Experimental results

compound & method & exciton binding energy [eV] \\
\hline
MoTe2 (monolayer) & experiment & 0.58 \\
Cu2O & experiment & 0.14 \\
P (monolayer, black phosphorus, on SiO2/Si, electronic gap minus PL peak, approximate) & experiment & 0.3 \\